{"formula": "SiC (ceramic, hot pressed, under 0.1% porosity, 298 K)", "source": "measured", "Young's modulus [GPa]": 440}
{"formula": "Ti3Al (P63/mmc, D0_19)", "source": "measured", "Young's modulus [GPa]": 145}
{"formula": "SiC (ceramic, typical value)", "source": "measured", "Young's modulus [GPa]": 400}
{"formula": "InSb (along [100], 300 K)", "source": "measured", "Young's modulus [GPa]": 41.4}
{"formula": "Cd (P63/mmc, hcp)", "source": "measured", "Young's modulus [GPa]": 49.5}
{"formula": "Si (along [111])", "source": "measured", "Young's modulus [GPa]": 187.67}
{"formula": "Rb", "source": "measured", "Young's modulus [GPa]": 2.4}
{"formula": "Ti (hexagonal)", "source": "measured", "Young's modulus [GPa]": 106}
{"formula": "Nb2O5 (film, dual ion beam sputtered, after annealing)", "source": "measured", "Young's modulus [GPa]": 132}
{"formula": "Cd (hcp)", "source": "measured", "Young's modulus [GPa]": 62.6}
{"formula": "Ni", "source": "measured", "Young's modulus [GPa]": 177}
{"formula": "Fe (α, 298 K)", "source": "measured", "Young's modulus [GPa]": 215}
{"formula": "WC (δ-WC, hexagonal)", "source": "measured", "Young's modulus [GPa]": 727}
{"formula": "Zn (polycrystal, drawn, commercial purity)", "source": "measured", "Young's modulus [GPa]": 93.703}
{"formula": "Cu (polycrystal, wrought, deoxidized, hard, in tension)", "source": "measured", "Young's modulus [GPa]": 110}
{"formula": "MgO (along [111], 298 K)", "source": "measured", "Young's modulus [GPa]": 336}